{"formula": "In (413 K)", "source": "lab-measured", "mean surface energy [J/m²]": 0.63}
{"formula": "Fe (γ, surface tension of solid, 1648 K)", "source": "lab-measured", "mean surface energy [J/m²]": 2.15}
{"formula": "ZrO2 (2123 K)", "source": "lab-measured", "mean surface energy [J/m²]": 0.59}
{"formula": "Ca(OH)2 (total surface energy, 296 K)", "source": "lab-measured", "mean surface energy [J/m²]": 1.18}